Experiments find that Pd (cubic, adiabatic, 298 K) has an elastic constant C12 of 176 GPa. Experiment gives (NH4)2BeF4 (260 K) an elastic constant C12 of 12.7 GPa. Experiments find that Mg2Ca (P63/mmc) has an elastic constant C12 of 17.6 GPa. Experiments find that (ZrO2)0.8792(Y2O3)0.1208 (cubic, 473 K) has an elastic constant C12 of 104.3 GPa.